Si (for C, 1373 K) | experimental | diffusion coefficient 8e-12 cm²/s
Al (interdiffusion from Cu-Al eutectic, for Cu, 813 K) | experimental | diffusion coefficient 1.4e-09 cm²/s
WO3 (amorphous, for Li) | experimental | diffusion coefficient 4.76e-13 cm²/s
Al (for Cu, 773 K) | experimental | diffusion coefficient 4e-10 cm²/s
Si (for Ta, 1373 K) | experimental | diffusion coefficient 4e-14 cm²/s
SiC (effective, slow branch, for O, 2573 K) | experimental | diffusion coefficient 5e-13 cm²/s
Si (for Ni, 1429 K) | experimental | diffusion coefficient 4e-05 cm²/s
Ti0.965V0.035 (β, intrinsic diffusion coefficient, for Ti, 1523 K) | experimental | diffusion coefficient 1.31e-09 cm²/s
GaAs (low arsenic pressure, 10:1 GaS:As source, for S, 1133 K) | experimental | diffusion coefficient 2e-13 cm²/s
Ag0.9856Sn0.0144 (polycrystal, for Ag, 946 K) | experimental | diffusion coefficient 3.73e-11 cm²/s
LiNi0.5Mn1.5O4 (powder, spinel, apparent, composite battery electrode, at Mn3+/Mn4+ redox peak (partly delithiated), for Li) | experimental | diffusion coefficient 7e-11 cm²/s
Ag (self-diffusion, for Ag, 700 K) | experimental | diffusion coefficient 9.7e-15 cm²/s
Si (for Sb, 1373 K) | experimental | diffusion coefficient 3.9e-14 cm²/s
Ti0.8839Mo0.1161 (bcc, impurity diffusion, for Zr, 1373 K) | experimental | diffusion coefficient 1.39e-09 cm²/s
La0.6Sr0.4Co0.4Ni0.6O3 (tracer, oxygen-deficient (3-delta), pO2 70 kPa, for O, 973 K) | experimental | diffusion coefficient 1e-08 cm²/s
SiO2 (amorphous, for H2, 573 K) | experimental | diffusion coefficient 6.3e-08 cm²/s
Fe0.6Al0.4 (for H, 298 K) | experimental | diffusion coefficient 5.07e-06 cm²/s
Si (for P, 1373 K) | experimental | diffusion coefficient 1.43e-13 cm²/s
Fe (γ, for Ni, 1273 K) | experimental | diffusion coefficient 2.5e-12 cm²/s
W5Si3 (silicide layer grown from molten Si on W, for Si, 1703 K) | experimental | diffusion coefficient 1.8e-08 cm²/s
Au (chemical diffusion, initial 18.3 at% Fe, for Fe, 1276 K) | experimental | diffusion coefficient 7.5e-09 cm²/s
V0.09Zr0.09Ti0.82 (main ternary interdiffusion coefficient, Ti solvent-fixed frame, for V, 1073 K) | experimental | diffusion coefficient 2.3e-10 cm²/s
Fe5C2 (Hägg carbide, self-diffusion, from carbide formation kinetics, for C, 773 K) | experimental | diffusion coefficient 8.5e-14 cm²/s
Ge (for Be, 1073 K) | experimental | diffusion coefficient 1.5e-12 cm²/s
Fe (for B, 1223 K) | experimental | diffusion coefficient 2.6e-07 cm²/s
Ag (for Ag, 1033 K) | experimental | diffusion coefficient 1.6e-10 cm²/s
CoO (self-diffusion, Co-deficient, O2 pressure 40.54 hPa, for Co, 1273 K) | experimental | diffusion coefficient 9.8e-10 cm²/s
Si (for Cu, 1073 K) | experimental | diffusion coefficient 1e-05 cm²/s
Fe (Fm-3m, austenite, 0.66 wt% C in austenite, for C, 1273 K) | experimental | diffusion coefficient 3.9e-07 cm²/s
Cu0.747Zn0.253 (α, partial (intrinsic) coefficient from interdiffusion with markers, for Cu, 1128 K) | experimental | diffusion coefficient 6.9e-09 cm²/s
Pb (fcc, 1 at% Mg, for Mg, 523 K) | experimental | diffusion coefficient 6.9e-10 cm²/s
Co (polycrystal, ferromagnetic range, for V, 1388 K) | experimental | diffusion coefficient 2.46e-11 cm²/s